Experimental results

Experiment gives PbTiO3 (at 633 nm, r13, clamped) a Pockels coefficient of 13.8 pm/V. Experiments find that CuCl (F-43m, sphalerite, r41, unclamped, approximate, constant over 450-700 nm) has a Pockels coefficient of -5 pm/V. Experiments find that Se (298 K) has a Pockels coefficient of 2.5 pm/V. Experiments find that CuBr (cubic (-43m), r41, unclamped) has a Pockels coefficient of 0.85 pm/V. Experiments find that BaTiO3 (at 488 nm) has a Pockels coefficient of 80 pm/V. Experiments find that LiNbO3 (effective r_c = r33 - (no/ne)^3 r13) has a Pockels coefficient of 18 pm/V. Experiment gives LiNbO3 (r33, unclamped) a Pockels coefficient of 30.8 pm/V. Experiments find that LiNbO3 (at 633 nm, r22, unclamped, absolute value, congruent, 1.5 mol% ZrO2, 298 K) has a Pockels coefficient of 6 pm/V.